Measurements on SiO2 (quartz column surface in dry He+O2 stream, trace coverage, for UO3) yield a heat of adsorption of 126 kJ/mol.
By experiment, one obtains for SiO2 (silicalite (MFI), microporous pure-silica zeolite, zero loading, for N2) a heat of adsorption of 18 kJ/mol.
By experiment, one obtains for Ag (molecular adsorption, for CO) a heat of adsorption of 27 kJ/mol.
Measurements on Mo (polycrystal, low coverage, for CO, 298 K) yield a heat of adsorption of 310 kJ/mol.
Measurements on Fe (film, initial heat, for O2, 300 K) yield a heat of adsorption of 571 kJ/mol.
Measurements on W ((111) face, desorption energy from fit to surface lifetime, for Xe, 300 K) yield a heat of adsorption of 40 kJ/mol.
Measurements on Ir ((110) face, fcc, initial (maximum) heat, for Xe, 110 K) yield a heat of adsorption of 29 kJ/mol.
By experiment, one obtains for Pt ((111) face, initial heat, low coverage, for H2) a heat of adsorption of 42 kJ/mol.